Laboratory data

NaOH (298 K) | measured | formation enthalpy -426.35 kJ/mol
Mg2SiO4 (Pnma, forsterite, 298.15 K) | measured | formation enthalpy -2173 kJ/mol
Mo2C (β, hexagonal, 298 K) | measured | formation enthalpy -46 kJ/mol
BaCO3 (Pnma, witherite, 298.15 K) | measured | formation enthalpy -1218.8 kJ/mol
W3O8 (monoclinic, 298 K) | measured | formation enthalpy -2274 kJ/mol
Na2CO3 (298 K) | measured | formation enthalpy -1129 kJ/mol
HfO2 (298 K) | measured | formation enthalpy -1113 kJ/mol
AlCl3 (298 K) | measured | formation enthalpy -704 kJ/mol
Li3N (298 K) | measured | formation enthalpy -164.56 kJ/mol
UAl3 (cubic, 298 K) | measured | formation enthalpy -105.5 kJ/mol
PCl5 (from measured reaction heats, 298 K) | measured | formation enthalpy -454.85 kJ/mol
ThSi (298 K) | measured | formation enthalpy -126 kJ/mol